Consider CuTeI, which has a bandgap of 1.4 eV.

The bandgap of Ge38Sb8I8 is approximately 1.16 eV.

What is the bandgap of Cs2SnI2Cl2? It is around 2.62 eV.

Consider Sb5O7I, which has a bandgap of around 3.3 eV.